Values from experiment

- PbU4O13(H2O)4 (at 589 nm, fourmarierite, greatest principal value): refractive index (measured) 1.89
- SrTiO3 (average, nominally visible light, 298 K): refractive index (measured) 2.49
- NaCa3(UO2)(CO3)3(SO4)F(H2O)10 (at 589 nm, schroeckingerite, middle principal value): refractive index (measured) 1.54
- HgO (at 589 nm, montroydite, anisotropic crystal): refractive index (measured) 2.5
- YAlO3 (along a): refractive index (measured) 1.926
- NH4BeF3 (at 589 nm): refractive index (measured) 1.34
- VO2 (film, at 633 nm, metallic state, at transition, 341 K): refractive index (measured) 2.96
- SiO2 (amorphous, at 656 nm, fused quartz, Homosil/Herasil/Infrasil): refractive index (measured) 1.4565
- MgAl2O4 (Fd-3m, ceramic, at 546 nm, spinel): refractive index (measured) 1.719
- CaSiO3 (wollastonite, approximate average index): refractive index (measured) 1.63
- Zn3(AsO3)2 (at 589 nm, reinerite, greatest principal value): refractive index (measured) 1.82
- Fe (film, at 1500 nm, indicative, varies with preparation): refractive index (measured) 3.612